Measured properties

Researchers measured YVO4 (Nd-doped, in the basal plane) and found that its refractive index is 1.958. When SiO2 (amorphous, silica glass) is measured, the refractive index is 1.45. Researchers measured Ni(NH3)4(SCN)2 (greatest principal value) and found that its refractive index is 1.674. Researchers measured SiO2 (quartz, single value for birefringent crystal) and found that its refractive index is 1.55. When SiO2 (at 589 nm, cristobalite (tetragonal), mean refractive index) is measured, the refractive index is 1.49. Researchers measured Rb2Mg(CrO4)2(H2O)6 (at 589 nm, least principal value) and found that its refractive index is 1.6217. Researchers measured Al2O3 (film, at 550 nm) and found that its refractive index is 1.63. When Zn(ClO4)2(H2O)6 (at 589 nm, hexagonal, along c) is measured, the refractive index is 1.48. When CuInS2 (I-42d, at 10000 nm, roquesite, in the basal plane) is measured, the refractive index is 2.5366. Researchers measured As2S3 (amorphous, at 12000 nm) and found that its refractive index is 2.3645. When BaBe2Si2O7 (Pna21, at 589 nm, barylite, natural, Langban, greatest principal value) is measured, the refractive index is 1.703. Researchers measured CuAl6(PO4)4(OH)8(H2O)4 (at 589 nm, turquoise, triclinic, middle principal value) and found that its refractive index is 1.62. When Cu (at 405 nm, bulk) is measured, the refractive index is 1.0769. When Be3Al2Si6O18 (at 589 nm, beryl, emerald variety, along c) is measured, the refractive index is 1.577. When Al2O3 (at 643.85 nm, in the basal plane, 297 K) is measured, the refractive index is 1.7654. When Tl2Zn(SeO4)2(H2O)6 (at 589 nm, Tutton's salt, least principal value) is measured, the refractive index is 1.6414. Researchers measured (PbMg0.3333Nb0.6667O3)0.62(PbTiO3)0.38 (at 633 nm, tetragonal, in the basal plane, 353 K) and found that its refractive index is 2.626. When Al2O3 (film, at 500 nm) is measured, the refractive index is 1.67. Researchers measured LiF (at 123.98 nm) and found that its refractive index is 1.606. Researchers measured U(SO4)2(H2O)4 (at 589 nm, greatest principal value) and found that its refractive index is 1.659. Researchers measured VOSO4(H2O)5 (at 589 nm, minasragrite, greatest principal value) and found that its refractive index is 1.545. When BeAl2O4 (at 589 nm, chrysoberyl, alexandrite, trace Cr, Burma, middle principal value) is measured, the refractive index is 1.748. When NaH2PO4 (at 589 nm, least principal value) is measured, the refractive index is 1.481. When Ca5(PO4)3Cl (at 589 nm, chlorapatite, single listed index) is measured, the refractive index is 1.667. Researchers measured NaAlSi3O8 (at 589 nm, analbite, least principal value) and found that its refractive index is 1.527. When MgO (average index, visible light) is measured, the refractive index is 1.74. Researchers measured Ca5(PO4)3Cl (at 589 nm, chlorapatite, monoclinic, mean index, hydrothermally grown) and found that its refractive index is 1.674. When MnWO4 (at 589 nm, least principal value) is measured, the refractive index is 2.15. When Na3AsO4(H2O)12 (at 589 nm, in the basal plane) is measured, the refractive index is 1.4589. When PbAl3(PO4)2(OH)5(H2O) (at 589 nm, plumbogummite, along c) is measured, the refractive index is 1.675. Researchers measured Na5Al3F14 (P4/mnc, at 589 nm, chiolite, in the basal plane) and found that its refractive index is 1.3486. Researchers measured Tl2Fe(SO4)2(H2O)6 (at 589 nm, greatest principal value) and found that its refractive index is 1.6162.